Reported measurements

## Ti0.4Nb0.5Ta0.1 (cold-drawn wire)
Measured results
superconducting temperature: 9.6 K

## Ba0.6K0.4BiO3 (perovskite, approximate)
Measured results
superconducting temperature: 30 K